Measurements on Nd3Ga5SiO14 (P321, langasite) yield a Curie-Weiss temperature of -52 K.
Measurements on GdB4 yield a Curie-Weiss temperature of -50 K.
By experiment, one obtains for Na0.33V2O5 (β) a Curie-Weiss temperature of -150 K.
Measurements on CoCl2 yield a Curie-Weiss temperature of 33 K.